Values from experiment

As measured, NaNH4SeO4(H2O)2 (orthorhombic, 293 K) is found to have an elastic constant C55 of 5.06 GPa.
Mg1.84Fe0.16SiO4 (olivine, 298 K) was studied experimentally, and its elastic constant C55 equals 78.3 GPa.
Ni2SiO4 (olivine, 298 K) was studied experimentally, and its elastic constant C55 equals 87 GPa.
As measured, Bi2ZnB2O7 (orthorhombic, 298 K) is found to have an elastic constant C55 of 58 GPa.